Experimental results

composition	elastic constant C44 (measured) [GPa]
BaF2 (cubic, 293 K)	25.51